Task: give the experimental result for Zr (calorimetric).
Answer: Debye temperature 280 K

Task: give the experimental result for CdGeP2 (I-42d, chalcopyrite, 0 K value, calorimetric).
Answer: Debye temperature 340 K